Measurements on Zr(Fe0.8V0.2)2 (peak of hyperfine field distribution, for Fe) yield a hyperfine field of 15 T.

Measurements on Fe2CoSi (film, Fe site with 8 magnetic (Fe or Co) nearest neighbours, epitaxial (111) film 25 nm on Ge, for Fe) yield a hyperfine field of 32.8 T.

By experiment, one obtains for FeF3 (R-3c, rhombohedral, for Fe, 4.2 K) a hyperfine field of 61.8 T.

By experiment, one obtains for Li0.61Ti0.29Fe2.07O4 (powder, spinel, octahedral B site, for Fe, 298 K) a hyperfine field of 50.31 T.

Measurements on PrCo4B (2c site, for Co, 4.2 K) yield a hyperfine field of 0.7 T.

Measurements on Fe (Im-3m, bcc, nanocrystalline bcc Fe grains in annealed amorphous Fe-Zr-B(-Cu) ribbon, for Fe) yield a hyperfine field of 32.95 T.

Measurements on YFe2 (Fd-3m, cubic Laves, Fe site with theta = 0 deg, for Fe, 0 K) yield a hyperfine field of 20.7 T.

Measurements on BaFe12O19 (powder, 2a site, for Fe, 298 K) yield a hyperfine field of 50.5 T.

By experiment, one obtains for FeOOH (C2/m, akaganeite (β), for Fe, 80 K) a hyperfine field of 47.5 T.

By experiment, one obtains for (NH4)2FeF5 (β, minority Fe site, 20% area, for Fe, 4.2 K) a hyperfine field of 42.8 T.

By experiment, one obtains for Fe (dilute impurity in iron host, for Ni) a hyperfine field of 23.4 T.

By experiment, one obtains for ErFe4B (6i site, for Fe, 298 K) a hyperfine field of 17.13 T.

Measurements on GdNi2 (dilute 111Cd probe, dominant cubic site, for Cd) yield a hyperfine field of 7.8 T.

By experiment, one obtains for TbMn6Sn5.46In0.54 (Sn-2c site, moments along c, for Sn, 12 K) a hyperfine field of 26.26 T.

By experiment, one obtains for K2FeO4 (for Fe, 0.15 K) a hyperfine field of 14.7 T.

By experiment, one obtains for Bi0.8Pb0.2FeO2.9 (R3c, ceramic, rhombohedrally distorted perovskite, minority sextet (12%), Fe3+ in non-octahedral, mainly tetrahedral, coordination, for Fe, 298 K) a hyperfine field of 46.1 T.